Experimental results

compound, source, defect level above the valence band [eV]
"Ge (acceptor, first level, for Pt)", lab-measured, 0.04